{"formula": "KIO3 (from absorption edge, linear region adjoining 180 C phase transition, optical absorption edge)", "source": "measured", "temperature slope of the gap [meV/K]": -1.2}
{"formula": "PbSe (recombination radiation spectrum)", "source": "measured", "temperature slope of the gap [meV/K]": 0.44}
{"formula": "CdTe (direct gap)", "source": "measured", "temperature slope of the gap [meV/K]": -0.42}
{"formula": "ZnSiP2 (I-42d, pseudodirect gap, absorption, 80 to 300 K)", "source": "measured", "temperature slope of the gap [meV/K]": -0.28}